Values from experiment

| compound | thermal conductivity [W/(m K)], measured |
|---|---|
| MgO (ceramic, brick, density 3500 kg/m3, 1473.15 K) | 5.234 |
| C (graphite, pyrolytic graphite, in the basal plane, 973.2 K) | 549 |
| Al (673 K) | 220 |
| Bi | 8.8 |
| Al2O3 (ceramic, 1000 K) | 7.6 |
| Si3N4 (ceramic, fully dense, sintered with 5 mol% MgO + 4 mol% Y2O3) | 85.9 |
| TiO2 (polycrystal, sample density 4157 kg/m3, 300 K) | 8.4 |
| UO2 (772 K) | 4.4 |
| AlN (ceramic, commercial sintered ceramic, likely with Y2O3 sintering aid) | 60 |
| Al2O3 (corundum, average of literature measurements, mostly 20-35 C, 298 K) | 26.5 |
| SiO2 (α-quartz, in the basal plane) | 6.69 |
| Al3Mg2 (β, lattice part, Wiedemann-Franz electronic part subtracted, along [100], 300 K) | 14 |
| C (diamond, natural, high purity, 300 K) | 2500 |
| Pb (273 K) | 36.3 |
| C (diamond, approximate, representative value, 300 K) | 1370 |
| Mn (200 K) | 7.2 |
| BeO (ceramic, 99.5% pure, 673 K) | 83.7 |
| Ti (commercial purity) | 17.2 |
| MgAl2O4 (Fd-3m, spinel, 373 K) | 15 |
| CaF2 (along [100], 300 K) | 12.5 |
| Cd (P63/mmc, hcp, 298 K) | 97 |
| TiO2 (P42/mnm, rutile, along a, 311 K) | 5.54 |
| Gd3Al5O12 (garnet, 300 K) | 9.8 |
| Pd (673 K) | 75.5 |